Laboratory data

When Ni (P63/mmc, alpha, hcp, for Ni-Ni) is measured, the bond length is 2.5 Å. Researchers measured Cu2P4O12 (equatorial Cu-O in elongated CuO6 octahedron, for Cu-O) and found that its bond length is 1.95 Å. When Nd2O3 (Ia-3, Tl2O3 type, for Nd-O) is measured, the bond length is 2.34 Å. When S (orthorhombic, mean, for S-S, 298 K) is measured, the bond length is 2.037 Å. When BeS (F-43m, sphalerite (B3), for Be-S) is measured, the bond length is 2.107 Å. When Cs3CoCl5 (I4/mcm, for Co-Cl) is measured, the bond length is 2.252 Å. When KOH (cubic, NaCl type, for K-O) is measured, the bond length is 2.89 Å. When Ce7Rh3 (P63mc, Th7Fe3 type, minimum Ce-Ce spacing, for Ce-Ce) is measured, the bond length is 3.47 Å. When LiMnF4 (long equatorial bond, Jahn-Teller elongated, for Mn-F) is measured, the bond length is 2.136 Å. When Eu2O2SO4 (C2/c, powder, monoclinic C2/c, shortest of several RE-O distances, for Eu-O) is measured, the bond length is 2.26 Å. When Zn(NO3)2(Hg(CN)2)2(H2O)7 (C2/c, for Zn-N) is measured, the bond length is 2.125 Å. When YBa2Cu3O6.96 (Pmmm, powder, orthorhombic, Y-O2 bond, for Y-O, 120 K) is measured, the bond length is 2.408 Å. Researchers measured NbS2Cl2 (short metal-metal pair distance in paired chain, for Nb-Nb) and found that its bond length is 2.9 Å. When CsH3(SeO3)2 (P-1, phase I, Se(2)-O(5), for Se-O, 298 K) is measured, the bond length is 1.703 Å. When Mg2SiO4 (Pnma, forsterite, Mg(2)-O(2) bond, for Mg-O, 1873 K) is measured, the bond length is 2.09 Å. Researchers measured Nb2O5 (I4/mmm, M, shortest of several, Nb(2)-O(7), for Nb-O, 298 K) and found that its bond length is 1.636 Å.